Reported measurements

## TiO2 (P42/mnm, film, at 266 nm, rutile, reactive sputter deposited, 298 K)
Experimental results
refractive index: 2.9

## CaMoO4 (in the basal plane)
Experimental results
refractive index: 1.95

## As30S70 (amorphous, film, at 1550 nm, annealed thermally evaporated film, analysed As:S 29.9:70.1)
Experimental results
refractive index: 2.231

## Al2O3 (at 800 nm, Ti-doped)
Experimental results
refractive index: 1.76

## K2Ni2(SO4)3 (langbeinite, 450 to 650 nm)
Experimental results
refractive index: 1.7

## CaSi2Al2O8(H2O)4 (at 589 nm, gismondite, middle principal value)
Experimental results
refractive index: 1.543

## LiNbO3 (at 4000 nm, grown from stoichiometric melt, Li/Nb about 1.0, along c, 293 K)
Experimental results
refractive index: 2.0553

## Sn (at 589 nm)
Experimental results
refractive index: 1.48

## Mg7(PO4)2(OH)8 (at 589 nm, middle principal value)
Experimental results
refractive index: 1.607

## KAlSi3O8 (at 589 nm, adularia, natural, Or90.5Ab8.3An1.2, middle principal value)
Experimental results
refractive index: 1.5228

## TiO2 (at 589 nm, anatase, greatest principal value)
Experimental results
refractive index: 2.561

## Al2.1O3 (film, RF sputtered at 300 C)
Experimental results
refractive index: 1.66

## PbCuCl2(OH)2 (at 589 nm, percylite, cubic)
Experimental results
refractive index: 2.05

## Be(AlO2)2 (at 589 nm, middle principal value)
Experimental results
refractive index: 1.747

## BaTiO3 (at 632.8 nm, perovskite, 408 to 433 K)
Experimental results
refractive index: 2.4

## Zn (at 630 nm)
Experimental results
refractive index: 2.36

## BaTiO3 (grown from carbonate or chloride melt, reported cubic at 20 C)
Experimental results
refractive index: 2.4

## CaTiSiO5 (titanite, red light, greatest principal value)
Experimental results
refractive index: 2.041

## Mn7Zn4(AsO4)2(SiO4)2(OH)8 (Cmce, at 589 nm, kolicite, middle principal value)
Experimental results
refractive index: 1.786

## TiO2 (at 633 nm, in the basal plane)
Experimental results
refractive index: 2.55

## Tl3AsS4 (at 1150 nm, along [001], 298 K)
Experimental results
refractive index: 2.63

## CaF2 (Fm-3m, at 627 nm, fluorite, 291 K)
Experimental results
refractive index: 1.433

## LiF (infrared, near transmission peak)
Experimental results
refractive index: 1.35

## Rh (at 6000 nm, bulk)
Experimental results
refractive index: 8

## TiO2 (film, at 450 nm, substrate at 350 C)
Experimental results
refractive index: 2.6

## Au (film, at 450 nm, vacuum-deposited thin film)
Experimental results
refractive index: 1.4

## NaCl (at 589 nm, halite, 291 K)
Experimental results
refractive index: 1.5443

## CdS (film, sputtered film, middle of transparent range)
Experimental results
refractive index: 2.52

## MgCO3(H2O)5 (at 589 nm, lansfordite, natural crystals from Cogne, middle principal value)
Experimental results
refractive index: 1.469

## ZnO (hexagonal, 293 K)
Experimental results
refractive index: 2.004

## CaHPO4(H2O)2 (at 589 nm, brushite, greatest principal value)
Experimental results
refractive index: 1.552

## Fe2(AsO4)(SO4)(OH)(H2O)5 (P21/c, at 589 nm, sarmientite, middle principal value)
Experimental results
refractive index: 1.635